Values from experiment

| composition | linear thermal expansion coefficient [10⁻⁶/K], lab-measured |
|---|---|
| NaBi(MoO4)2 (scheelite type, along a, 293 K) | 9.7 |